Experimental results

Q: What cohesive energy has been measured for Zr (P63/mmc, hcp, heat of sublimation)?
A: 146 kcal/mol.

Task: give the experimental result for Co (sublimation enthalpy at 25 C, 298 K).
Answer: cohesive energy 102 kcal/mol

Q: What cohesive energy has been measured for Os (P63/mmc, hcp, enthalpy of atomization, 298 K)?
A: 187 kcal/mol.

Task: give the experimental result for Ir (heat of atomization at 25 C, 298 K).
Answer: cohesive energy 150 kcal/mol